## Ag (fcc, approximate)
Experimental results
stacking-fault energy: 0.02 J/m²

## Cr26Mn20Fe20Co20Ni14 (polycrystal, fcc)
Experimental results
stacking-fault energy: 0.0176 J/m²

## Ge (Fd-3m, diamond cubic)
Experimental results
stacking-fault energy: 0.075 J/m²

## Ni76Al24 (complex stacking fault, from dislocation dissociation width)
Experimental results
stacking-fault energy: 0.206 J/m²

## Cu3Au (Pm-3m, L1_2, complex stacking fault (CSF), ordered phase)
Experimental results
stacking-fault energy: 0.013 J/m²

## Cu0.937Sn0.063 (intrinsic fault, 298 K)
Experimental results
stacking-fault energy: 0.022 J/m²

## Ge
Experimental results
stacking-fault energy: 0.063 J/m²

## Ag0.95In0.05 (intrinsic fault, 298 K)
Experimental results
stacking-fault energy: 0.016 J/m²

## Ag0.98In0.02 (intrinsic fault, 298 K)
Experimental results
stacking-fault energy: 0.022 J/m²

## Ni0.4Co0.6
Experimental results
stacking-fault energy: 0.032 J/m²

## Co (298 K)
Experimental results
stacking-fault energy: 0.015 J/m²

## Cu0.976Si0.024
Experimental results
stacking-fault energy: 0.029 J/m²

## Ni (fcc, 1273 K)
Experimental results
stacking-fault energy: 0.09 J/m²

## Cu0.94Ga0.06 (intrinsic fault, 298 K)
Experimental results
stacking-fault energy: 0.03 J/m²

## (Cu0.895Al0.105)0.9Mn0.1 (intrinsic fault, 298 K)
Experimental results
stacking-fault energy: 0.018 J/m²

## SiC (P63mc, 4H, intrinsic fault, crystal deformed at 1300 °C)
Experimental results
stacking-fault energy: 0.0147 J/m²

## Pd (intrinsic fault, 298 K)
Experimental results
stacking-fault energy: 0.175 J/m²

## Cu0.706Zn0.294 (fcc, Cu-30 wt% Zn)
Experimental results
stacking-fault energy: 0.02 J/m²

## CdTe (F-43m, sphalerite)
Experimental results
stacking-fault energy: 0.01 J/m²

## Ni0.401Co0.599 (intrinsic fault, 298 K)
Experimental results
stacking-fault energy: 0.04 J/m²

## Cu
Experimental results
stacking-fault energy: 0.041 J/m²

## Ag (fcc, intrinsic)
Experimental results
stacking-fault energy: 0.0163 J/m²

## C (Fd-3m, diamond, intrinsic)
Experimental results
stacking-fault energy: 0.29 J/m²

## Cd
Experimental results
stacking-fault energy: 0.17 J/m²

## Al (approximate value)
Experimental results
stacking-fault energy: 0.16 J/m²

## Ag0.875In0.125 (fcc, from node analysis independent of core parameter)
Experimental results
stacking-fault energy: 0.00455 J/m²

## (Cu0.895Al0.105)0.85Mn0.15 (intrinsic fault, 298 K)
Experimental results
stacking-fault energy: 0.025 J/m²

## Cu (fcc)
Experimental results
stacking-fault energy: 0.042 J/m²

## Au (fcc, 1273 K)
Experimental results
stacking-fault energy: 0.025 J/m²

## Co (fcc)
Experimental results
stacking-fault energy: 0.015 J/m²

## Cu (fcc, intrinsic)
Experimental results
stacking-fault energy: 0.045 J/m²

## SiC (P63mc, 4H, approximate)
Experimental results
stacking-fault energy: 0.014 J/m²